Reported measurements

Q: What band gap has been measured for OsSi2 (orthorhombic β-FeSi2 type, indirect, 300 K)?
A: 1.4 eV.

Task: give the experimental result for GaN (hexagonal, direct, extrapolated to 0 K, 0 K).
Answer: band gap 3.51 eV

Task: give the experimental result for Y2O3.
Answer: band gap 5.6 eV

Task: give the experimental result for SnSe (film, indirect).
Answer: band gap 1.18 eV

Task: give the experimental result for CdTe (cubic, direct, 298 K).
Answer: band gap 1.45 eV

Task: give the experimental result for C (Fd-3m, diamond, 0 K).
Answer: band gap 5.48 eV

Task: give the experimental result for Cu2O (approximate value).
Answer: band gap 2.0 eV

Task: give the experimental result for Cs3Sb2I9.
Answer: band gap 1.89 eV